Measured properties

When Si (film, 1.3e+17 carriers per cm³, boron-doped epitaxial film on porous silicon, about 1e7 cm-2 dislocations, Hall) is measured, the hole mobility is 135 cm²/(V s). Researchers measured Mg2Si (Fm-3m, antifluorite, 298 K) and found that its hole mobility is 70 cm²/(V s). When CdSe (P63mc, wurtzite) is measured, the hole mobility is 40 cm²/(V s). When SnTe (300 K) is measured, the hole mobility is 300 cm²/(V s). When Si (very pure, lightly doped, 298 K) is measured, the hole mobility is 500 cm²/(V s). When InP (1.8e+16 carriers per cm³, p-type, Zn-doped, 298 K) is measured, the hole mobility is 150 cm²/(V s). Researchers measured IrSb3 (1.1e+19 carriers per cm³, 298 K) and found that its hole mobility is 1320 cm²/(V s). When InSb (F-43m, zincblende, light holes, 300 K) is measured, the hole mobility is 12000 cm²/(V s).